Laboratory data

Experiments find that La2Al4Si11O4N18 (orthorhombic) has a unit cell of a = 9.43 Å, b = 9.769 Å, c = 8.939 Å.

Experiments find that Mg2Pr (Fd-3m, Cu2Mg type) has a unit cell of a = 8.689 Å.

Experiment gives AmN a unit cell of a = 5 Å.

Experiment gives Ag2BaSnSe4 (orthorhombic) a unit cell of a = 7.101 Å.